InP (low temperature, from replica spacing) | lab-measured | zone-centre LO phonon 43 meV
NaBr (300 K) | lab-measured | zone-centre LO phonon 26.2 meV